{"formula": "U (polycrystal, α, coarse-grained, 300 K)", "source": "measured", "Vickers hardness [kgf/mm²]": 185}
{"formula": "Ti2ZrHf0.5VNb0.5 (polycrystal, bcc, as-cast, 298 K)", "source": "measured", "Vickers hardness [kgf/mm²]": 323}
{"formula": "Ni3Sn4", "source": "measured", "Vickers hardness [kgf/mm²]": 540}
{"formula": "TiC (298 K)", "source": "measured", "Vickers hardness [kgf/mm²]": 3200}
{"formula": "B4C (amorphous, film, RF sputtered at 450 C)", "source": "measured", "Vickers hardness [kgf/mm²]": 4800}
{"formula": "Mo0.176W0.824 (300 K)", "source": "measured", "Vickers hardness [kgf/mm²]": 343}
{"formula": "Al2O3 (sapphire, synthetic sapphire)", "source": "measured", "Vickers hardness [kgf/mm²]": 2720}
{"formula": "Al (298 K)", "source": "measured", "Vickers hardness [kgf/mm²]": 15}
{"formula": "Ag (natural mineral, mean)", "source": "measured", "Vickers hardness [kgf/mm²]": 53}
{"formula": "Zr", "source": "measured", "Vickers hardness [kgf/mm²]": 140}
{"formula": "Fe3Mo3C (complex cubic, 50 g load)", "source": "measured", "Vickers hardness [kgf/mm²]": 1350}
{"formula": "CoFe (wairauite, natural mineral grains)", "source": "measured", "Vickers hardness [kgf/mm²]": 255}
{"formula": "NaClO3 (load 0.02 N, 10 s)", "source": "measured", "Vickers hardness [kgf/mm²]": 135}
{"formula": "Al2O3 (ceramic, HV1, mean value)", "source": "measured", "Vickers hardness [kgf/mm²]": 2300}
{"formula": "WC (HV 1 (1 kgf load))", "source": "measured", "Vickers hardness [kgf/mm²]": 2100}
{"formula": "ZrN (Fm-3m, B1)", "source": "measured", "Vickers hardness [kgf/mm²]": 1520}
{"formula": "SiO2 (amorphous, approximate, inclusion in steel)", "source": "measured", "Vickers hardness [kgf/mm²]": 700}
{"formula": "ZrO2 (cubic)", "source": "measured", "Vickers hardness [kgf/mm²]": 1200}
{"formula": "Fe3S4 (Fd-3m, greigite)", "source": "measured", "Vickers hardness [kgf/mm²]": 312}
{"formula": "SiC (ceramic, sintered with 2-3 wt% Al2O3)", "source": "measured", "Vickers hardness [kgf/mm²]": 3000}
{"formula": "Ag3AuS2 (P4122, uytenbogaardtite, 15 g load)", "source": "measured", "Vickers hardness [kgf/mm²]": 20}
{"formula": "Pu2Th (orthorhombic)", "source": "measured", "Vickers hardness [kgf/mm²]": 180}
{"formula": "Ta (polycrystal, powder metallurgy, read from smoothed curve)", "source": "measured", "Vickers hardness [kgf/mm²]": 120}
{"formula": "NbB2 (load 0.05 kgf)", "source": "measured", "Vickers hardness [kgf/mm²]": 2600}
{"formula": "Rh", "source": "measured", "Vickers hardness [kgf/mm²]": 122}
{"formula": "ZnMn3O7(H2O)3 (chalcophanite, natural mineral, mean, parallel to cleavage)", "source": "measured", "Vickers hardness [kgf/mm²]": 124}
{"formula": "TiB2 (HV0.2, 0.2 kgf load)", "source": "measured", "Vickers hardness [kgf/mm²]": 3480}
{"formula": "Ta (annealed, gas-free, from smoothed data)", "source": "measured", "Vickers hardness [kgf/mm²]": 50}
{"formula": "Os (P63/mmc, hcp, annealed)", "source": "measured", "Vickers hardness [kgf/mm²]": 400}
{"formula": "BN (cubic, approximate value, abrasive grain)", "source": "measured", "Vickers hardness [kgf/mm²]": 5000}
{"formula": "TiN (film, nominal industrial value, PVD ion-plated coating, 0.05 kgf load)", "source": "measured", "Vickers hardness [kgf/mm²]": 2300}
{"formula": "Pd (Fm-3m, fcc, as-cast)", "source": "measured", "Vickers hardness [kgf/mm²]": 44}